- GaAs (maximum, p-type doping, for Ge): solid solubility (experimental) 4e+19 per cm³
- LiNbO3 (surface concentration, x-cut, for Yb, 1203 K): solid solubility (experimental) 6.89e+19 per cm³
- InAs (Zn and S co-doped, Zn/S = 1:3, for Zn + S, 973 K): solid solubility (experimental) 3.2e+20 per cm³
- Ge (maximum, for Cu): solid solubility (experimental) 3.5e+16 per cm³